Values from experiment

As2Se3 (amorphous, film) | measured | optical gap 1.8 eV